Values from experiment

According to lab measurements, NH4NO3 (P-421m, G0_9 tetragonal, phase stable 84.2 to 125.2 C) has a unit cell of a = 5.74 Å.
In the laboratory, BaThO3 (cubic) shows a unit cell of a = 4.489 Å.
According to lab measurements, Pb2TeO5 (ottoite) has a unit cell of a = 7.535 Å, b = 5.714 Å, c = 10.898 Å.
According to lab measurements, AgFe2S3 (argentopyrite) has a unit cell of a = 6.64 Å, b = 11.47 Å, c = 6.45 Å.
According to lab measurements, MgGeO3 (hexagonal) has a unit cell of a = 4.94 Å, c = 13.76 Å.
According to lab measurements, RhB1.1 (P63/mmc, anti-NiAs type) has a unit cell of a = 3.309 Å, c = 4.224 Å.
In the laboratory, Mg3(PO4)2B2O3(H2O)8 (lüneburgite) shows a unit cell of a = 10.1 Å, b = 7.62 Å, c = 9.81 Å.
According to lab measurements, Sr14Cu24O41 (chain-ladder composite, orthorhombic, stacking direction) has a unit cell of b = 13.41 Å.
According to lab measurements, CuBiS2 (emplectite) has a unit cell of c = 14.541 Å.
In the laboratory, Mn2Sb (tetragonal) shows a unit cell of a = 4.088 Å.
According to lab measurements, Eu1.40Sr1.60Cu2O5.70 (orthorhombic) has a unit cell of a = 3.742 Å, b = 11.325 Å, c = 20.052 Å.
According to lab measurements, Ca9BaCO3(PO4)6 (H5_7 type) has a unit cell of a = 9.45 Å, c = 6.91 Å.
In the laboratory, NaAl11O17 (P63/mmc, β-alumina, nonstoichiometric, about 25% excess Na2O) shows a unit cell of a = 5.59 Å, c = 22.53 Å.
In the laboratory, SiO2 (P3121, α quartz) shows a unit cell of a = 4.903 Å, c = 5.393 Å.
According to lab measurements, (VOSO4)2H2SO4 (P42/mnm) has a unit cell of a = 8.971 Å, c = 15.594 Å.
In the laboratory, YbSi1.4 (YbSi1.4-I, orthorhombic Imm2 superstructure) shows a unit cell of a = 4.16 Å, b = 7.56 Å, c = 23.51 Å.
According to lab measurements, Al2O3 (δ) has a unit cell of a = 5.6 Å.
According to lab measurements, SrPd2As2 has a unit cell of a = 4.383 Å, c = 10.179 Å.
In the laboratory, CsFeF3 (Pm-3m, cubic perovskite, metastable high-pressure phase) shows a unit cell of a = 4.283 Å.
According to lab measurements, Ba0.95Ca0.05Ti0.95Sn0.05O3 (powder, orthorhombic, minority phase (11.68%) in two-phase refinement, 300 K) has a unit cell of a = 3.987 Å, b = 3.985 Å, c = 4.028 Å.
In the laboratory, UO3 (powder, γ, monoclinic, pseudotetragonal, gamma 90.34 deg) shows a unit cell of a = 6.89 Å, b = 6.89 Å, c = 19.94 Å.
According to lab measurements, EuSi has a unit cell of a = 4.72 Å, c = 3.99 Å.
In the laboratory, Kr (fcc, 50 K) shows a unit cell of a = 5.692 Å.
In the laboratory, Tl0.5Pb0.5Sr2Ca2Cu3O9 (P4/mmm, tetragonal, sample with Tc 118 K) shows a unit cell of a = 3.815 Å, c = 15.28 Å.
In the laboratory, KAlF4 (P4/mbm, tetragonal) shows a unit cell of a = 5.043 Å, c = 6.164 Å.
In the laboratory, Al6Fe (orthorhombic) shows a unit cell of a = 6.43 Å, b = 7.46 Å, c = 8.78 Å.
According to lab measurements, Al4Si3C6 (12H) has a unit cell of a = 3.225 Å, c = 31.775 Å.
According to lab measurements, Dy2Co7B3 (P6/mmm, 298 K) has a unit cell of a = 5.046 Å.
According to lab measurements, UNi5 has a unit cell of a = 6.78 Å.
In the laboratory, MgNi2 (P63/mmc, C36) shows a unit cell of a = 4.805 Å, c = 15.77 Å.
According to lab measurements, Na4Al3Si9O24Cl (I4/m, marialite) has a unit cell of a = 12.06 Å, c = 7.572 Å.
According to lab measurements, PbO (powder, β-PbO type, from phase mixture with 2% Ti overall) has a unit cell of a = 5.895 Å, b = 5.493 Å, c = 4.754 Å.